Values from experiment

## Y3Al5O12 (300 K)
Measured results
heat capacity: 372 J/(mol K)

## Au (298 K)
Measured results
heat capacity: 25.37 J/(mol K)

## NaI (cubic, 273 K)
Measured results
heat capacity: 52 J/(mol K)

## Ni (commercially pure nickel 200, hardened)
Measured results
heat capacity: 27 J/(mol K)